Measured properties

Measurements on BaGa2GeS6 (trigonal, congruent) yield a melting point of 941 °C.
Measurements on SnI4(S8)2 yield a melting point of 101 °C.
Measurements on LiNbO3 (R3c, congruent composition, Li/Nb = 0.944) yield a melting point of 1260 °C.
By experiment, one obtains for NbSi2 (P6222, CrSi2 type, congruent) a melting point of 1930 °C.